[lab-measured] Li0.5Fe2.5O4: saturation moment per atom = 0.37 μB
[lab-measured] EuO (0 K): saturation moment per atom = 3.5 μB
[lab-measured] Ho3Fe5O12 (Ia-3d, garnet, absolute saturation moment): saturation moment per atom = 0.69 μB
[lab-measured] Co (P63/mmc, hcp, bulk): saturation moment per atom = 1.7 μB
[lab-measured] Mn3.9Ga0.1N (Pm-3m, perovskite, 0 K): saturation moment per atom = 0.17 μB
[lab-measured] MnNi3 (Pm-3m, Cu3Au(L1_2) type, ordered, extrapolated to 0 K, highest reported value, 0 K): saturation moment per atom = 1.1 μB
[lab-measured] Co (film, fcc, 2 ML film between Ag layers, 5 K): saturation moment per atom = 2.1 μB
[lab-measured] PdPtF6 (R-3, LiSbF6 type, 4.2 K): saturation moment per atom = 0.21 μB
[lab-measured] RbNiF3 (6H): saturation moment per atom = 0.15 μB
[lab-measured] Tm3Fe5O12 (garnet, 0 K): saturation moment per atom = 0.06 μB
[lab-measured] CuFe2O4 (0 K): saturation moment per atom = 0.19 μB
[lab-measured] Co (hexagonal, 4.2 K): saturation moment per atom = 1.7 μB